La0.8Sr0.2MnO3 (tracer diffusion coefficient D*, for O, 1273 K) by measurement -> diffusion coefficient 1.33e-11 cm²/s